The valence and conduction bands of Bi2Ti4O11 are separated by around 3.24 eV. The valence and conduction bands of CaFe2O4 are separated by approximately 1.9 eV.